Experiments find that CaCeFe2AlSi3O12(OH) (ferriallanite-(Ce), natural mineral, mixed rare earths) has a monoclinic angle β of 115.02 °.
Experiment gives DyTaO4 (M' (monoclinic)) a monoclinic angle β of 96.52 °.
Experiment gives SrSiF6(H2O)2 (monoclinic) a monoclinic angle β of 99.5 °.
Experiment gives W2As3 (monoclinic) a monoclinic angle β of 124.8 °.
Experiments find that SiAs (GaTe type) has a monoclinic angle β of 106 °.
Experiments find that Ca(UO2)2(SiO3OH)2(H2O)5 (uranophane (alpha)) has a monoclinic angle β of 97.27 °.
Experiment gives Ag4Pb20Sb14As10S58 (parasterryite) a monoclinic angle β of 90.061 °.
Experiment gives Dy2O3 (monoclinic, precipitate in Ti alloy) a monoclinic angle β of 100.2 °.